Reported measurements

Fe2(PO4)(SO4)(OH)(H2O)5 (diadochite (destinezite)) | lab-measured | unit cell a = 9.58 Å, b = 9.75 Å, c = 7.34 Å
V2C (α, orthorhombic ζ-Fe2N type superstructure, larger cell with doubled axes) | lab-measured | unit cell a = 11.49 Å, b = 10.06 Å, c = 4.55 Å
ZrMo2O8 (powder, monoclinic) | lab-measured | unit cell a = 11.42 Å, b = 7.93 Å, c = 7.46 Å
CuGaSe2 (I-42d, chalcopyrite) | lab-measured | unit cell a = 5.61 Å, c = 11.05 Å
RuSbS (arsenopyrite type, 298 K) | lab-measured | unit cell b = 6.14 Å
TiC (fcc, 298 K) | lab-measured | unit cell a = 4.31 Å
BaC2 (I4/mmm, tetragonal, CaC2 type) | lab-measured | unit cell a = 4.4 Å, c = 7.11 Å
CaMg(CO3)2 (R-3, dolomite, hexagonal axes) | lab-measured | unit cell a = 4.81 Å, c = 16.01 Å
K0.4Mg0.4Ti1.6F6 (hexagonal tungsten bronze, orthorhombic deformation) | lab-measured | unit cell a = 7.5 Å, b = 12.98 Å, c = 7.65 Å
H3OBF4 (triclinic, 247 K) | lab-measured | unit cell a = 4.76 Å, b = 6.05 Å, c = 6.35 Å
Ta3Ge (P42/n, low-temperature, Ti3P type) | lab-measured | unit cell a = 10.28 Å, c = 5.22 Å
Ba7.98Ga15.64Cu0.15Sn30.24 (I-43m, type-VIII clathrate, 300 K) | lab-measured | unit cell a = 11.6 Å
Ag2S (high argentite, cubic) | lab-measured | unit cell a = 6.27 Å
Si2Te3 (hexagonal) | lab-measured | unit cell a = 7.43 Å, c = 13.47 Å
Ag0.82La3GeS7 (hexagonal) | lab-measured | unit cell a = 10.41 Å, c = 5.83 Å
CaAl2Si2O8 (synthetic, hexagonal) | lab-measured | unit cell a = 5.1 Å, c = 14.72 Å